Experiments find that Pu (C2/m, beta, body-centered monoclinic, high-temperature phase, not at room temperature) has a density of 17.7 g/cm³.
Experiments find that Zn2(PO4)(OH) (P-1, tarbuttite, measured specific gravity) has a density of 4.12 g/cm³.
Experiments find that Cu (theoretical density, 293 K) has a density of 8.932 g/cm³.
Experiments find that SmF3 (Pnma, orthorhombic YF3 type, X-ray density) has a density of 6.643 g/cm³.
Experiments find that Na2O (Fm-3m, fluorite) has a density of 2.39 g/cm³.
Experiment gives B (crystalline boron, 298 K) a density of 2.31 g/cm³.
Experiments find that Al7(BO3)(SiO4)3O3 (dumortierite) has a density of 3.28 g/cm³.
Experiments find that AmO2 (cubic, 298 K) has a density of 11.68 g/cm³.
Experiments find that NH4Ce(SO4)2(H2O)4 (monoclinic, 300 K) has a density of 2.523 g/cm³.
Experiment gives ZrB2 (ceramic, hot-pressed) a density of 6.17 g/cm³.
Experiments find that LaCoO3 (perovskite, from unit-cell volume) has a density of 7.3 g/cm³.
Experiment gives GaP (F-43m, zincblende, directly measured) a density of 4.1 g/cm³.
Experiment gives PdS (P42/m, vysotskite, from unit cell) a density of 6.731 g/cm³.
Experiment gives Fe3O4 (magnetite, natural mineral, variable) a density of 5.2 g/cm³.
Experiment gives Bi2O(OH)AsO4 (atelestite (rhagite)) a density of 6.8 g/cm³.
Experiments find that ZnCO3 (trigonal) has a density of 4.42 g/cm³.
Experiments find that Cs2UO4 (ceramic, theoretical density from X-ray lattice parameters, spark plasma sintered sample, 298 K) has a density of 6.59 g/cm³.
Experiments find that KSCN (293 K) has a density of 1.9 g/cm³.
Experiment gives SrSO4 (celestine, printed as specific gravity) a density of 4 g/cm³.
Experiments find that B13P2 has a density of 2.75 g/cm³.
Experiments find that AgInSnS4 (cubic) has a density of 4.91 g/cm³.
Experiments find that Na2Cr2O7(H2O)2 (P21/m) has a density of 2.34 g/cm³.
Experiment gives Zr(SO4)2 (Pnma, α, X-ray density) a density of 3.68 g/cm³.
Experiment gives ZrO2 (tetragonal) a density of 6.16 g/cm³.
Experiment gives Pb7S2Br10 (hexagonal, directly measured) a density of 6.77 g/cm³.
Experiments find that CaMgSi2O6 (diopside (pyroxene)) has a density of 3.29 g/cm³.
Experiment gives CaAl2(Si2Al2)O10(OH)2 (margarite, mineral specific gravity) a density of 3.04 g/cm³.
Experiment gives MnS2O6(H2O)4 (298 K) a density of 1.96 g/cm³.
Experiments find that WB2 has a density of 12.75 g/cm³.
Experiment gives Co(ReO4)2(H2O)4 a density of 3.9 g/cm³.
Experiments find that MnEr2S4 (orthorhombic) has a density of 5.8 g/cm³.
Experiment gives ZrC a density of 6.65 g/cm³.